Laboratory data

Ge (donor, Au0/Au+, substitutional site, for Au) by measurement -> defect level above the valence band 0.04 eV
SiC (α (hexagonal), acceptor, extrapolated to zero donor concentration, for B) by measurement -> defect level above the valence band 0.39 eV
ZnGeP2 (acceptor, heavy doping, for In) by measurement -> defect level above the valence band 0.03 eV
Si (acceptor, for 60° dislocation) by measurement -> defect level above the valence band 0.06 eV
Ge (acceptor, for Tl) by measurement -> defect level above the valence band 0.014 eV
Ge (double acceptor, second ionization level, for Zn) by measurement -> defect level above the valence band 0.09 eV
GaAs (simple acceptor, for Mg) by measurement -> defect level above the valence band 0.03 eV
Si (substitutional, for Co) by measurement -> defect level above the valence band 0.41 eV
Ge (acceptor, second ionization level, for Pt) by measurement -> defect level above the valence band 0.58 eV
C (diamond, acceptor, substitutional on C site, for B) by measurement -> defect level above the valence band 0.4 eV
Si (p-type, Si-implanted and annealed at 680 C, for {113} rod-like extended defect) by measurement -> defect level above the valence band 0.5 eV
CdTe (zinc blende, acceptor, Cl on Te site, charge state -, for Cd vacancy-Cl complex) by measurement -> defect level above the valence band 0.12 eV